[experimental] CuMg0.5Mn1.5O4 (spinel, treated at 900 C in O2, cooled very slowly): Curie-Weiss temperature = 60 K
[experimental] CrCl3 (Curie-Weiss fit to paramagnetic susceptibility): Curie-Weiss temperature = 32.5 K
[experimental] TmSb (Fm-3m, NaCl type): Curie-Weiss temperature = -1 K
[experimental] UNTe (P4/nmm, PbFCl type): Curie-Weiss temperature = 44 K
[experimental] Na3Fe(CN)5(NO2)(H2O)2: Curie-Weiss temperature = -25 K
[experimental] Pd (450 to 1000 K): Curie-Weiss temperature = -228 K
[experimental] Gd2Ti2O7 (Fd-3m, pyrochlore): Curie-Weiss temperature = -9.6 K
[experimental] CuCr1.4Ti0.6S4 (Fd-3m, spinel): Curie-Weiss temperature = 195 K